Measured properties

composition, source, refractive index
"K6Nd4(SO4)9(H2O)8 (C2/c, at 591 nm, monoclinic, middle principal value, 298 K)", lab-measured, 1.6
"C (Fd-3m, at 410 nm, diamond, 298 K)", lab-measured, 2.5
"Ca3Si3.5Be2.5O11(OH)3 (P-421m, at 589 nm, hydroxylgugiaite, in the basal plane)", lab-measured, 1.6
"YAlO3 (Pnma, at 589 nm, doped with about 1 at.% Nd, least principal value, 300 K)", lab-measured, 1.9
CuSO4(H2O)5 (chalcanthite), lab-measured, 1.5
"LiLaSiO4 (at 589 nm, hexagonal, nepheline type, along c)", lab-measured, 1.8
"SiO2 (C2/c, at 589 nm, coesite, mean index)", lab-measured, 1.6
"Be2SiO4 (at 589 nm, phenacite, single listed index)", lab-measured, 1.7
SiC (at 1000 nm), lab-measured, 2.6
"WO3 (at 589 nm, least principal value)", lab-measured, 2.3
"Na5P3O10 (at 589 nm, least principal value)", lab-measured, 1.5
"InP (at 399.9 nm, 740 K)", lab-measured, 3.7
"Gd2(MoO4)3 (at 632.8 nm, least principal value)", lab-measured, 1.8
"MgF2 (film, evaporated film)", lab-measured, 1.4
"SiO2 (at 588.997 nm, quartz, absolute index (relative to vacuum), in the basal plane, 578 K)", lab-measured, 1.5
"La2O3 (at 525 nm, approximate, for 500-550 nm)", lab-measured, 1.9